Values from experiment

- Mg65Cu25Gd10 (amorphous, elastic): Debye temperature (experimental) 273.8 K
- W (average value): Debye temperature (experimental) 315 K
- MnTe (hexagonal): Debye temperature (experimental) 160 K
- Cu (from measured elastic constants, elastic): Debye temperature (experimental) 344 K
- Cd (hcp): Debye temperature (experimental) 210 K
- USnNi (F-43m, MgAgAs type): Debye temperature (experimental) 215 K
- MgAl2O4: Debye temperature (experimental) 950 K
- Na (average over temperature range of specific-heat data, calorimetric): Debye temperature (experimental) 160 K
- Ba8Au5.76Si40.24 (type-I clathrate, calorimetric): Debye temperature (experimental) 362 K
- Rh (measured at about half the Debye temperature): Debye temperature (experimental) 480 K
- Nb3Ge (amorphous, low-temperature limit, calorimetric): Debye temperature (experimental) 222 K
- SnO (crystalline, from Sn-119 recoil-free fraction): Debye temperature (experimental) 204 K
- Fe (fit of Debye model to heat capacity, calorimetric): Debye temperature (experimental) 453 K
- Li2Pd3B (P4332, cubic, low-temperature fit, normal state at 7 T, calorimetric): Debye temperature (experimental) 221 K
- Ge (calorimetric, 300 K): Debye temperature (experimental) 354 K
- K (fitted where Cv is about half the Dulong-Petit value, calorimetric): Debye temperature (experimental) 100 K
- Cs (low-temperature limit where available, calorimetric): Debye temperature (experimental) 40 K
- Ti (P63/mmc, hcp, from low-temperature data, calorimetric): Debye temperature (experimental) 430 K
- Pr (from data near half the Debye temperature, calorimetric): Debye temperature (experimental) 120 K
- Sc (low-temperature limit, calorimetric): Debye temperature (experimental) 346 K
- Br8Sn24P19.3 (type-I clathrate, diffraction): Debye temperature (experimental) 220 K
- Ba8Al12Si33 (clathrate type-I, resistivity): Debye temperature (experimental) 300 K
- V2O3 (R-3c, α-Al2O3 type (trigonal), from Hill average moduli, elastic, 298 K): Debye temperature (experimental) 625.2 K
- Pb: Debye temperature (experimental) 96 K
- Al2O3 (R-3c, α-Al2O3 (trigonal), from Hill average moduli, elastic, 300 K): Debye temperature (experimental) 1025.7 K
- MgO (determined at T near half the Debye temperature, calorimetric): Debye temperature (experimental) 800 K
- KCl (approximate, from heat capacity fit, calorimetric): Debye temperature (experimental) 230 K
- Ge (Fd-3m, diamond, low-temperature value, electronic part subtracted, calorimetric): Debye temperature (experimental) 378 K
- Pb: Debye temperature (experimental) 100 K
- CuBr (F-43m, sphalerite, 300 K): Debye temperature (experimental) 207 K
- MgO (periclase, from room-temperature elastic moduli, elastic, 298 K): Debye temperature (experimental) 936 K
- W (bcc, elastic, 0 K): Debye temperature (experimental) 384 K